Reported measurements

Experiment gives TaN (bulk) a density of 13.7 g/cm³.

Experiments find that CoO (293 K) has a density of 6.47 g/cm³.

Experiments find that Cd (polycrystal, vacuum-distilled, 293 K) has a density of 8.65 g/cm³.

Experiment gives Pb2Ag3Sb3S8 (Cmme, diaphorite, calculated from measured cell) a density of 5.97 g/cm³.

Experiment gives Yb a density of 6.969 g/cm³.

Experiment gives OsAl a density of 13.288 g/cm³.

Experiments find that NiO (bunsenite, 299 K) has a density of 6.808 g/cm³.

Experiment gives PrSi2 (tetragonal) a density of 5.64 g/cm³.

Experiment gives NbP (β) a density of 6.48 g/cm³.

Experiment gives SrSc2O4 a density of 4.59 g/cm³.

Experiments find that P (yellow, 293 K) has a density of 1.82 g/cm³.

Experiments find that Mg3.33Al1.34Si3.33O12 (majorite-pyrope garnet, 298 K) has a density of 3.545 g/cm³.

Experiment gives SnHPO4 (P21/c) a density of 4 g/cm³.

Experiments find that (NH4)3ZrF7 (Fm-3m) has a density of 2.21 g/cm³.

Experiments find that Fe (Fm-3m, γ (ccp), 1183 K) has a density of 7.65 g/cm³.

Experiment gives SiO2 (amorphous, fused silica, 298 K) a density of 2.202 g/cm³.

Experiments find that P2O5 (tetragonal, approximate) has a density of 2.89 g/cm³.

Experiments find that K2Cu(SO4)Cl2 (Pnma, chlorothionite, calculated from cell) has a density of 2.678 g/cm³.

Experiment gives NiAs (niccolite, specific gravity) a density of 7.784 g/cm³.

Experiment gives La3InN (cubic, calculated from X-ray lattice parameter) a density of 6.821 g/cm³.

Experiment gives CsCdDySe3 (orthorhombic, X-ray density, 153 K) a density of 5.755 g/cm³.

Experiments find that NbSe2 has a density of 6.3 g/cm³.

Experiments find that Fe (α bcc, 293 K) has a density of 7.87 g/cm³.

Experiments find that U (238U) has a density of 18.9 g/cm³.

Experiments find that CuSe (P63/mmc, klockmannite, measured density, synthetic) has a density of 5.99 g/cm³.

Experiment gives CaWO4 (scheelite, mean specific gravity of gem material) a density of 6.1 g/cm³.

Experiment gives SiC (ceramic, polymer-derived, crystalline) a density of 3.21 g/cm³.

Experiments find that CuFe2(PO4)2(OH)2 (P21/c, hentschelite) has a density of 3.79 g/cm³.

Experiment gives ZrN (film, fcc) a density of 7.3 g/cm³.

Experiments find that NaF (260 K) has a density of 2.808 g/cm³.

Experiments find that MoO2 has a density of 6.44 g/cm³.

Experiment gives NaMgF3 (perovskite, 298 K) a density of 3.058 g/cm³.